Measured properties

[measured] ZnP2: melting point = 980 °C
[measured] Th3Ge2 (P4/mbm, Th3Si2 type): melting point = 1800 °C
[measured] Ca3(PO4)2 (approximate): melting point = 1730 °C
[measured] KFe(SO4)2(H2O)12 (cubic): melting point = 33 °C